Kr possesses a bandgap of approximately 11.61 eV.

What is the bandgap of KInSn2S6? It is 2.17 eV.